Measured properties

composition, source, density [g/cm³]
"Mn0.4Fe1.6SiO4 (Pnma, olivine, printed as specific gravity)", experimental, 4.2
"Mg7Si2O14H6 (P63, phase A)", experimental, 2.96
"Be3Al2Si6O18 (P6/mcc, beryl, natural emerald variety)", experimental, 2.71
"VO2 (Pnma, paramontroseite, orthorhombic)", experimental, 4
"KBr (Fm-3m, NaCl structure)", experimental, 2.7533
"Si3N4 (ceramic, bearing-ball grade)", experimental, 3.2
UO4(H2O)4 (studtite), experimental, 3.58
TaBr5 (orthorhombic), experimental, 4.989
"Si (Fd-3m, diamond, 293 K)", experimental, 2.326
PbS (298 K), experimental, 7.59
"AsS (realgar, given as specific gravity)", experimental, 3.5
Th2MnN3 (Immm), experimental, 10.796
"Al2O3 (ceramic, high-density alumina)", experimental, 3.9
Ag0.904Cd0.096, experimental, 10.29
"Fe0.94Ge0.06 (α solid solution, heat treated at 1000 C)", experimental, 7.91
"FeS (P-62c, troilite, X-ray density)", experimental, 4.84